Reported measurements

Experiment gives LiNbO3 (in the basal plane) a refractive index of 2.2.

Experiment gives NaN3 (in the basal plane) a refractive index of 1.4.

Experiments find that RbCl (at 632.8 nm) has a refractive index of 1.5.

Experiment gives V (at 563.6 nm) a refractive index of 2.3.

Experiment gives CsBr (at 1500 nm) a refractive index of 1.7.

Experiment gives CuCl (at 1000 nm) a refractive index of 1.9.

Experiment gives NiSi2 (film, at 213.8 nm, polycrystalline film) a refractive index of 1.6.

Experiment gives GaSb (F-43m, at 5300 nm, zincblende) a refractive index of 3.8.

Experiments find that TiO2 (P42/mnm, at 580 nm, rutile, in the basal plane) has a refractive index of 2.6.

Experiment gives ZnO (film, at 633 nm, polycrystalline film) a refractive index of 2.

Experiment gives Al2SiO5 (at 589 nm, kyanite, Cr-bearing, least principal value) a refractive index of 1.7.

Experiment gives Na2B4O7(H2O)10 (at 589 nm, borax, single value) a refractive index of 1.5.

Experiment gives GaN (P63mc, wurtzite, average between LO phonon and gap (n infinity), in the basal plane, 298 K) a refractive index of 2.3.

Experiments find that Al2O3 (ceramic, hexagonal-rhombohedral, in the basal plane) has a refractive index of 1.8.

Experiments find that As8S9 (P2/c, at 589 nm, alacranite, least principal value) has a refractive index of 2.4.

Experiments find that TiO2 (P42/mnm, rutile) has a refractive index of 2.7.